formula, source, saturation moment per atom [μB]
"LuFe2O4 (remanent magnetisation after near-saturation in fields above 230 kOe, along c, 4.2 K)", measured, 0.4